Bandgap
- AgPbSbS3: 1.5 eV
- Cu2BaSnS4: 1.95 eV
- Cs2ZnGe3S8: 3.32 eV
- Ag2MnSnS4: 2.0 eV